Laboratory data

composition & method & Poisson's ratio \\
\hline
BeO (ceramic, extrapolated to zero porosity, 298 K) & experiment & 0.17 \\
Fe0.9934V0.0066 (minor C, Si, Mn, 0.27% Ni impurities, 298 K) & experiment & 0.3 \\
Ni (polycrystal, nanocrystalline electrodeposit, grain size 96 nm, quasi-isotropic) & experiment & 0.279 \\
Ti (polycrystal, hexagonal, derived from measured elastic moduli) & experiment & 0.36 \\
ZrB2 (ceramic, fully dense single-phase, approximate) & experiment & 0.12 \\
ZnS (F-43m, sphalerite) & experiment & 0.31 \\
Hf & experiment & 0.289 \\
Ni0.674Cr0.326 (Ni-30 wt% Cr, 296 K) & experiment & 0.29 \\